Experimental results

According to lab measurements, AlN (ceramic, HV1, mean value, density 3.0 g/cm3) has a Vickers hardness of 1100 kgf/mm².
According to lab measurements, V3N (hexagonal β, microhardness, approximate) has a Vickers hardness of 1900 kgf/mm².
According to lab measurements, As2Se3 (amorphous, approximate) has a Vickers hardness of 150 kgf/mm².
In the laboratory, Ni shows a Vickers hardness of 64 kgf/mm².
According to lab measurements, Mo (annealed, approximate guide value) has a Vickers hardness of 190 kgf/mm².
In the laboratory, AgTe (empressite, 30 g load, mean of natural mineral grains) shows a Vickers hardness of 151 kgf/mm².
According to lab measurements, Pt0.697Ir0.303 (annealed, composition converted from wt%, 273.15 K) has a Vickers hardness of 280 kgf/mm².
In the laboratory, Cu3AsS4 (enargite, natural mineral, mean of reported values) shows a Vickers hardness of 192 kgf/mm².
According to lab measurements, C (graphite, approximate, natural mineral) has a Vickers hardness of 10 kgf/mm².
According to lab measurements, W (polycrystal, HV30, 1073 K) has a Vickers hardness of 190 kgf/mm².
In the laboratory, As (natural mineral, mean) shows a Vickers hardness of 63 kgf/mm².
According to lab measurements, BaB6 (approximate value) has a Vickers hardness of 3000 kgf/mm².